Measured properties

Si (Fd-3m, diamond structure) was studied experimentally, and its refractive index equals 3.45.

As measured, NiSeO3(H2O)2 (P21/c, at 589 nm, ahlfeldite, middle principal value) is found to have a refractive index of 1.744.

As measured, SnO2 (at 589 nm, cassiterite, along c) is found to have a refractive index of 2.1.

NaH2AsO4(H2O)1 (at 589 nm, orthorhombic) was studied experimentally, and its refractive index equals 1.5535.

As measured, Ba(UO2)2(PO4)2(H2O)8 (at 589 nm, uranocircite, middle principal value) is found to have a refractive index of 1.623.

SiO1.94N0.06 (amorphous, film, PECVD at 300 C, may contain hydrogen) was studied experimentally, and its refractive index equals 1.5.

CaF2 (at 656.2 nm, synthetic, 308 K) was studied experimentally, and its refractive index equals 1.4323.

As measured, KCa4(Si4O10)2F(H2O)8 (at 589 nm, apophyllite, single listed index) is found to have a refractive index of 1.54.